Values from experiment

In the laboratory, CaF2 (Fm-3m, fluorite, along [111]) shows a Young's modulus of 89.24 GPa.
In the laboratory, Si3N4 (ceramic, hexagonal) shows a Young's modulus of 320 GPa.
According to lab measurements, CrSi2 has a Young's modulus of 354.6 GPa.
In the laboratory, GeSe2 (amorphous) shows a Young's modulus of 27.5 GPa.
In the laboratory, BaAl2Si2O8 (celsian, flexure modulus, 1366 K) shows a Young's modulus of 87 GPa.
In the laboratory, WS2 (monolayer, in the basal plane) shows a Young's modulus of 270 GPa.
According to lab measurements, Al2O3 (sapphire, fibre, along c) has a Young's modulus of 470 GPa.
In the laboratory, BaTiO3 (1/s11 at constant electric field, along a) shows a Young's modulus of 124 GPa.
According to lab measurements, Ti has a Young's modulus of 103.5 GPa.
In the laboratory, SiO2 (amorphous, nominal value, 300 K) shows a Young's modulus of 70 GPa.
According to lab measurements, Ta (fibre) has a Young's modulus of 193 GPa.
In the laboratory, Al (298 K) shows a Young's modulus of 67.7 GPa.
According to lab measurements, TiN (film, filtered arc coating, 16.9 nm grains, (111) preferred orientation) has a Young's modulus of 376 GPa.
In the laboratory, LaPO4 shows a Young's modulus of 133 GPa.
In the laboratory, Cu (polycrystal, worked, 291 K) shows a Young's modulus of 123 GPa.
In the laboratory, SiC (ceramic, density 3.13 g/cm3) shows a Young's modulus of 410 GPa.